Experimental results

formula	Young's modulus (measured) [GPa]
Ag (cubic, 298 K)	79